Laboratory data

compound & method & density [g/cm³] \\
\hline
TiB2 (polycrystal, fibre) & experiment & 4.48 \\